As measured, CsSnI3 (linear fit around 300 K, 300 K) is found to have a temperature slope of the gap of 0.35 meV/K.

PbS was studied experimentally, and its temperature slope of the gap equals 0.5 meV/K.

As measured, Hg0.584Cd0.416Te (from intrinsic absorption spectra, optical absorption) is found to have a temperature slope of the gap of 0.08 meV/K.

InSb (1e+16 carriers per cm³, n-type, optical transmission, 151 to 393 K) was studied experimentally, and its temperature slope of the gap equals -0.29 meV/K.

As measured, SnTe (polycrystal, p-type film, 5 to 8e20 holes per cm3, MIS tunnelling, 4.2 to 100 K) is found to have a temperature slope of the gap of -0.2 meV/K.

CdInS2 (tetragonal (β), thermal gap, conductivity and Hall) was studied experimentally, and its temperature slope of the gap equals -0.143 meV/K.

SbSI (paraelectric, direct gap, above the Curie temperature, absorption) was studied experimentally, and its temperature slope of the gap equals -0.7 meV/K.

As measured, GaTe (film, optical gap, optical absorption edge, 90 to 343 K) is found to have a temperature slope of the gap of -0.48 meV/K.